Reported measurements

| composition | isomer shift [mm/s], experimental |
|---|---|
| EuSO4 (153Eu 97-keV transition, relative to Eu2O3, for Eu, 20 K) | 15.1 |
| EuTiO3 (relative to Sm2O3, for Eu) | -13.4 |
| Eu0.8Gd0.2FeO3 (against Eu2O3, for Eu, 298 K) | -0.3 |
| FeS (troilite, relative to Fe metal, for Fe) | 0.76 |
| CaFe3Si2O8(OH) (ilvaite, Fe2+ at B site, relative to alpha-Fe, for Fe, 425 K) | 1 |
| Fe3O4 (Fd-3m, magnetite, vs α-Fe; 491 kOe sextet, stoichiometric, for Fe, 298 K) | 0.34 |
| Li13Sn5 (relative to BaSnO3, 1a site, for Sn, 298 K) | 1.93 |
| FeSiO3 (pyroxene, against Fe metal; octahedral Fe2+, larger-splitting site, for Fe, 298 K) | 1.18 |